compound	linear thermal expansion coefficient (experimental) [10⁻⁶/K]
Cr2O3 (polycrystal, 293 K)	8.8
TaN (hexagonal)	3.6
MgO (cubic)	12
Si (600 K)	3.8
Te (trigonal, in the basal plane, 300 K)	30
GaN (P63mc, wurtzite, in the basal plane, 700 to 750 K)	6.2
SiO2 (amorphous, quartz glass, 1200 K)	0.4
Be2C (ceramic, 2 to 12 wt% impurities or additions, over 90% dense, 298 to 872 K)	10